[experimental] SiC (1000 K): thermal conductivity = 87 W/(m K)
[experimental] Cu2GeS3 (high-temperature modification, stoichiometric sample): thermal conductivity = 0.77 W/(m K)
[experimental] BeO (ceramic, 99.5% purity, 393 K): thermal conductivity = 208 W/(m K)
[experimental] Au (673 K): thermal conductivity = 293 W/(m K)
[experimental] Si3N4 (ceramic, pressureless sintered, density 3.15 g/cm3, 298 K): thermal conductivity = 13 W/(m K)
[experimental] Pd (673 K): thermal conductivity = 83 W/(m K)
[experimental] Zn (cast, 298 K): thermal conductivity = 110 W/(m K)
[experimental] Bi0.5Sb1.5Te3 (polycrystal, p-type, nanograined, ball-milled and hot-pressed, 298 K): thermal conductivity = 0.9 W/(m K)
[experimental] K2Cr2O7 (parallel to main crystal axis, 273 K): thermal conductivity = 1.7 W/(m K)
[experimental] S (orthorhombic, 273 K): thermal conductivity = 0.3 W/(m K)
[experimental] KAl2(AlSi3O10)(OH)2 (muscovite, normal to the lamellae, along c): thermal conductivity = 0.84 W/(m K)
[experimental] SiO2 (quartz, in the basal plane, 195 K): thermal conductivity = 10 W/(m K)
[experimental] Cu0.706Zn0.294 (brass, 70 wt% Cu, 30 wt% Zn, 293 K): thermal conductivity = 112 W/(m K)
[experimental] U (573 K): thermal conductivity = 31 W/(m K)
[experimental] Ca3AlSb3 (lattice part, Na-doped, Dulong-Petit heat capacity used, 1050 K): thermal conductivity = 0.6 W/(m K)
[experimental] La2Zr2O7 (Fd-3m, pyrochlore, approximate): thermal conductivity = 1.6 W/(m K)